Measured properties

compound	band gap (experimental) [eV]
NaCl	9.0
ZnS (cubic, direct, 295 K)	3.8
CuAlS2 (I-42d, chalcopyrite)	3.5
InSb (F-43m, zincblende, direct, 300 K)	0.2